Measured properties

La (orientation average, 200 K) by measurement -> Seebeck coefficient 0.7 μV/K
UAsTe (UGeTe type, in the basal plane, 298 K) by measurement -> Seebeck coefficient 10 μV/K
MnSi (P213, B20, approximate value) by measurement -> Seebeck coefficient 40 μV/K
Bi (along c, 373 K) by measurement -> Seebeck coefficient -95 μV/K
CeFe3CoSb12 (Im-3, polycrystal, 4.4e+21 carriers per cm³, filled skutterudite, p-type, 98% dense, 298 K) by measurement -> Seebeck coefficient 106 μV/K
CrSi by measurement -> Seebeck coefficient 5 μV/K
Al67.7Pd23.2Re9.1 (icosahedral quasicrystal, 298 K) by measurement -> Seebeck coefficient 55 μV/K
Ga (older Pb reference scale, along [100], 300 K) by measurement -> Seebeck coefficient 1.8 μV/K
Ag (1073 K) by measurement -> Seebeck coefficient 8.3 μV/K
In (older Pb reference scale, 300 K) by measurement -> Seebeck coefficient 1.7 μV/K
Cr2B by measurement -> Seebeck coefficient -3.6 μV/K
LaSi2 by measurement -> Seebeck coefficient -5 μV/K
Ti (99.93% pure, 373 K) by measurement -> Seebeck coefficient 8.1 μV/K
CuAlO2 (film, 2.7e+19 carriers per cm³, delafossite, p-type, 298 K) by measurement -> Seebeck coefficient 210 μV/K
CeFe2Co2Sb12 (Im-3, polycrystal, 6.5e+20 carriers per cm³, filled skutterudite, p-type, nominal Ce content, 298 K) by measurement -> Seebeck coefficient 125 μV/K
Cu (298 K) by measurement -> Seebeck coefficient 1.8 μV/K
Ge0.82Mn0.1Sb0.08Te (8.4e+20 carriers per cm³, p-type, nominal composition, 298 K) by measurement -> Seebeck coefficient 130 μV/K
Au (high purity, residual Fe removed by oxidizing anneal, approximate, 3 K) by measurement -> Seebeck coefficient 0.005 μV/K
Sr (300 K) by measurement -> Seebeck coefficient 1.1 μV/K
Cd84Yb16 (quasicrystal, 298 K) by measurement -> Seebeck coefficient 14 μV/K
YC by measurement -> Seebeck coefficient -35 μV/K
Co (600 K) by measurement -> Seebeck coefficient -48 μV/K